Reported measurements

Task: give the experimental result for ZrSiO4 (I41/amd, at 589 nm, zircon, synthetic, along c).
Answer: refractive index 1.984

Q: What refractive index has been measured for CuAl6(PO4)4(OH)8(H2O)4 (at 589 nm, turquoise, greatest principal value, 298 K)?
A: 1.65.

Q: What refractive index has been measured for YPO4 (at 589 nm, xenotime, along c)?
A: 1.816.

Task: give the experimental result for Nd0.05Y0.95Al3(BO3)4 (at 355 nm, along c).
Answer: refractive index 1.738

Task: give the experimental result for CaAl3(PO4)(SO4)(OH)6 (at 589 nm, woodhouseite).
Answer: refractive index 1.636

Task: give the experimental result for LiLaSiO4 (at 589 nm, hexagonal, nepheline type, in the basal plane).
Answer: refractive index 1.87

Q: What refractive index has been measured for Mn5(AsO4)2(OH)4 (at 589 nm, arsenoclasite, greatest principal value)?
A: 1.816.

Q: What refractive index has been measured for KI (at 768 nm)?
A: 1.649.

Task: give the experimental result for LiTaO3 (at 450 nm, in the basal plane).
Answer: refractive index 2.242

Q: What refractive index has been measured for BiAsO4 (I41/a, at 589 nm, tetrarooseveltite, scheelite type, mean index)?
A: 2.2.

Task: give the experimental result for Na6Mg(SO4)4 (P21/c, at 589 nm, vanthoffite, least principal value).
Answer: refractive index 1.485

Q: What refractive index has been measured for GaN (P63mc, film, at 400 nm, wurtzite, in the basal plane)?
A: 2.58.

Task: give the experimental result for LiNbO3 (at 633 nm, trigonal (3m), along c).
Answer: refractive index 2.2

Task: give the experimental result for AlPO4 (at 1600 nm, along c, 298 K).
Answer: refractive index 1.5174

Q: What refractive index has been measured for SiO2 (amorphous, waveguide material)?
A: 1.45.

Task: give the experimental result for CaCO3 (R-3c, calcite, visible light, along c).
Answer: refractive index 1.48